Pr2O2SO4 (at 589 nm, middle principal value) by measurement -> refractive index 1.917